Experimental results

| compound | diffusion prefactor D0 [cm²/s], experimental |
|---|---|
| Fe (α, bcc, for Fe) | 2 |
| Ce0.904Y0.096O1.952 (Fm-3m, polycrystal, fluorite, for O) | 0.00015 |
| Pb (for Pb) | 0.89 |
| InAs (for Se, 900 to 1200 K) | 13 |
| Mo0.657W0.343 (chemical interdiffusion, composition converted from wt%, for W, 2273 to 2773 K) | 0.3 |
| Au (for Sb) | 0.0114 |
| K (Im-3m, bcc, for K, 221 to 334 K) | 0.16 |
| Mo (Mo solid solution, interdiffusion in Mo-rich solid solution, from two temperatures, for Zr, 1923 to 2106 K) | 1.6 |